Laboratory data

- CdTe (optical absorption, 77 K): temperature slope of the gap (experimental) -0.23 meV/K
- HgTe (inverted (negative) gap, 300 K): temperature slope of the gap (experimental) 0.56 meV/K